Experimental results

compound & method & unit cell \\
\hline
(Ca0.03Na0.47)(Mg4.52Fe1.14Al1.21Mn0.02Ti0.06)(Si6.25Al1.75)O22(OH)2 (gedrite) & experiment & a = 18.531 Å, b = 17.741 Å, c = 5.249 Å \\
Y5Sn3 (precipitate in Ti alloy) & experiment & a = 8.902 Å, c = 6.536 Å \\